By experiment, one obtains for VO1.23 (Fm-3m, NaCl type) a unit cell of a = 4.13 Å. Measurements on KH2PO5 yield a unit cell of a = 4.67 Å, b = 5.49 Å, c = 8.43 Å. Measurements on FeTi (bcc, 298 K) yield a unit cell of a = 2.98 Å. Measurements on Co2(PO4)Cl yield a unit cell of a = 13.51 Å, b = 9.13 Å, c = 9.22 Å. By experiment, one obtains for PuOF (Fm-3m, fluorite type) a unit cell of a = 5.71 Å. By experiment, one obtains for Cu2S (γ, cubic, 738 K) a unit cell of a = 5.72 Å. Measurements on ErRhSn (P-62m, Fe2P type) yield a unit cell of a = 7.52 Å, c = 3.73 Å. By experiment, one obtains for TlLaSrCuO5 (P4/mmm, powder, TlBa2CuO5 type, nominal composition) a unit cell of a = 3.78 Å, c = 8.81 Å. By experiment, one obtains for La (Fm-3m, β, ccp, phase stable 310 to 868 C) a unit cell of a = 5.3 Å. By experiment, one obtains for LaNi0.75Mo0.25O3 (Fm-3m, cubic, doubled perovskite cell, printed as 2a) a unit cell of a = 7.87 Å. Measurements on ZnAl6(PO4)4(OH)8(H2O)4 (faustite) yield a unit cell of a = 7.42 Å, b = 7.63 Å, c = 9.9 Å. Measurements on Mn4Fe2(PO4)4(OH)2(H2O)8 (jahnsite-(MnMnMn)) yield a unit cell of a = 15.02 Å, b = 7.23 Å, c = 18.75 Å.